formula & method & density [g/cm³] \\
\hline
BaF2 (Fm-3m, fluorite type, X-ray density) & experiment & 4.894 \\
Bi2O3 (β, tetragonal) & experiment & 9.14 \\
RhBr3 & experiment & 5.56 \\
Cr3Se4 (C2/m, monoclinic, NiAs-related, X-ray density) & experiment & 5.818 \\
Mn (α, 298 K) & experiment & 7.4 \\
Sb2O3 (Pccn, valentinite) & experiment & 5.79 \\
NiS (R3m, millerite, specific gravity of mineral) & experiment & 5.4 \\
Ag1.1Hg0.9 (P63/mmc, schachnerite) & experiment & 13.52 \\
Mo6Se8 (R-3, X-ray density from lattice parameters) & experiment & 6.8 \\
HoB4 (tetragonal, theoretical density) & experiment & 6.87 \\
Tl2O3 (Ia-3, bixbyite) & experiment & 10.37 \\
As (printed as specific gravity) & experiment & 5.75 \\
Cs2Hg6S7 (tetragonal) & experiment & 6.94 \\
Mn7(AsO4)2(OH)8 (allactite) & experiment & 3.84 \\
NiSO4(H2O)6 (retgersite, calculated from lattice constants) & experiment & 2.075 \\
Mg1.86Fe0.14SiO4 (olivine, natural crystal, Fo93) & experiment & 3.31 \\
Sr2MnMoO6 (Fm-3m, (NH4)3FeF6 type) & experiment & 5.516 \\
AgF (Fm-3m, rock salt (B1)) & experiment & 7.076 \\
HgCl2(HgO)3 (yellow hexagonal) & experiment & 7.93 \\
KPr(SO4)2 (P-1) & experiment & 3.81 \\
La4Ge3Se8S4 (rhombohedral, calculated from X-ray cell) & experiment & 5.328 \\
K2S2O6 & experiment & 2.27 \\
LiIO3 (hexagonal, point group 6) & experiment & 4.5 \\
Cu (given as specific gravity) & experiment & 8.89 \\